Reported measurements

By experiment, one obtains for MgO (Birch-Murnaghan fit, 300 K) a bulk modulus of 160.9 GPa.
Measurements on Mg2GeO4 (Pnma, olivine, adiabatic, 298 K) yield a bulk modulus of 120 GPa.
Measurements on Ca5(PO4)3OH (powder, apatite, synthetic, isotropic compact, extrapolated from high pressure to full density) yield a bulk modulus of 88 GPa.
By experiment, one obtains for Cu (polycrystal, 293 K) a bulk modulus of 137.9 GPa.
Measurements on Al (polycrystal, rolled, approximate, 298 K) yield a bulk modulus of 75 GPa.
Measurements on AgGaSe2 (I-42d, chalcopyrite) yield a bulk modulus of 65 GPa.
Measurements on MgO (isothermal, equation-of-state fit, 300 K) yield a bulk modulus of 160.2 GPa.
By experiment, one obtains for NaCa2Mg4AlSi6Al2O22(OH)2 (pargasite) a bulk modulus of 97 GPa.
Measurements on Fe (paramagnetic-state modulus) yield a bulk modulus of 135 GPa.
Measurements on Co2SiO4 (Fd-3m, γ, spinel, isothermal, K' fixed at 4) yield a bulk modulus of 206 GPa.
By experiment, one obtains for Ge15Se85 (amorphous, 293 K) a bulk modulus of 11.2 GPa.
By experiment, one obtains for Zr0.88Y0.24O2.12 (Fm-3m, cubic, typically 12% yttria) a bulk modulus of 205 GPa.